Experimental results

[experimental] Cr2O3 (R-3c, corundum type): density = 5.3 g/cm³
[experimental] La (β, 293 K): density = 6.2 g/cm³
[experimental] MgCl2(H2O)6 (bischofite): density = 1.6 g/cm³
[experimental] Co (P63/mmc, hcp): density = 8.9 g/cm³
[experimental] VN (Fm-3m, B1): density = 6.1 g/cm³
[experimental] Fe0.946O (298 K): density = 5.7 g/cm³
[experimental] Be2SiO4 (phenakite): density = 3 g/cm³
[experimental] YbF3 (293 K): density = 8.2 g/cm³
[experimental] Fe0.65Ni0.35 (nominal 36% Ni by weight): density = 8.2 g/cm³
[experimental] Mo2B5 (R-3m): density = 7.5 g/cm³
[experimental] As (α-metallic, 299 K): density = 5.8 g/cm³
[experimental] FeOOH (α, goethite): density = 4.3 g/cm³
[experimental] PbTe (150 K): density = 8.3 g/cm³
[experimental] KBr (Fm-3m, rock salt, X-ray density, 300 K): density = 2.7 g/cm³
[experimental] Gd46Co54 (amorphous): density = 8.4 g/cm³
[experimental] U (orthorhombic): density = 19 g/cm³